## Ge (1e+14 carriers per cm³, Cu-doped, 373 K)
Lab-measured results
thermal conductivity: 50 W/(m K)

## Al2O3 (298 K)
Lab-measured results
thermal conductivity: 22.6 W/(m K)